## Ag8SiS6 (orthorhombic)
Measured results
unit cell: c = 10.56 Å

## Ga2Br3
Measured results
unit cell: a = 12.54 Å, b = 15.47 Å, c = 12.53 Å